Values from experiment

Cs2Au2I6 (I4/mmm, distorted perovskite, optical reflectivity) was studied experimentally, and its optical gap equals 1.31 eV. WO3 (amorphous, film, evaporated film, slightly substoichiometric, approximate, optical absorption) was studied experimentally, and its optical gap equals 3.27 eV. CdS (film, hexagonal, chemical bath film, Cu-coated, annealed in air at 300 C, Cu-doped, transmittance derivative) was studied experimentally, and its optical gap equals 2.49 eV. Sb0.1Se0.9 (amorphous, film, Tauc gap, optical absorption, 298 K) was studied experimentally, and its optical gap equals 1.85 eV. Zr1.05Se2 (P-3m1, C6 (CdI2 type), 298 K) was studied experimentally, and its optical gap equals 0.87 eV. Si3N4 (amorphous, film, hydrogenated PECVD nitride, NH3:SiH4 6:1, 30% H2, optical transmission) was studied experimentally, and its optical gap equals 5.44 eV. TiO2 (I41/amd, film, anatase, indirect, annealed anodic layers, compact and nanotubular, photocurrent spectroscopy) was studied experimentally, and its optical gap equals 3.15 eV. BaMoO4 (I41/a, powder, scheelite, solid-state synthesis at 900 C, crystallite size 154 nm, UV-Vis absorption) was studied experimentally, and its optical gap equals 4.3 eV.